Reported measurements

Experiments find that Na2HAsO4(H2O)7 (P21/n setting with a > c) has a unit cell of a = 10.659 Å, b = 11.011 Å, c = 9.394 Å.
Experiment gives Pb19Sb13S35Cl7 (ardaite, monoclinic) a unit cell of a = 22.09 Å, b = 21.11 Å, c = 8.05 Å.
Experiments find that Li2MgPb (Fm-3m, Cu2MnAl type) has a unit cell of a = 6.781 Å.
Experiments find that FeAsS (arsenopyrite) has a unit cell of a = 6.44 Å, c = 5.63 Å.
Experiments find that Ag5Bi48O59Cl31 (P-62m, subcell; true cell has doubled c) has a unit cell of a = 20.089 Å, c = 3.859 Å.
Experiments find that Te (selenium type, hexagonal) has a unit cell of a = 4.445 Å, c = 5.912 Å.
Experiments find that BaMn8O16 (hollandite, monoclinic, natural mineral, P21/n setting) has a unit cell of a = 10.02 Å, b = 5.76 Å, c = 9.89 Å.
Experiments find that (UOS)4LuS (I4/mmm) has a unit cell of a = 3.801 Å, c = 34.2 Å.
Experiment gives KMoP2O8 a unit cell of a = 5.086 Å, b = 11.72 Å, c = 11.486 Å.
Experiment gives Ti2Mn0.83Ir3.17B3 (298 K) a unit cell of b = 15.004 Å, c = 3.228 Å.
Experiments find that TlBa2Ca3Cu4O11 (tetragonal) has a unit cell of a = 3.85 Å, c = 19.01 Å.
Experiments find that Li0.01Ca0.98Al0.6Ce0.01Si1.3N3 (orthorhombic) has a unit cell of a = 9.795 Å, b = 5.646 Å, c = 5.059 Å.
Experiments find that FeS (P-62c, troilite) has a unit cell of a = 5.97 Å, c = 11.75 Å.
Experiment gives YBa2Cu3O7 (ceramic, orthorhombic 123, oxygen content 7-delta) a unit cell of a = 3.824 Å, b = 3.886 Å, c = 11.681 Å.
Experiments find that YbF3 (hexagonal high-temperature YF3 type, high-temperature modification, tentative hexagonal cell) has a unit cell of a = 6.99 Å, c = 8.32 Å.
Experiments find that LiI (rock-salt) has a unit cell of a = 6.012 Å.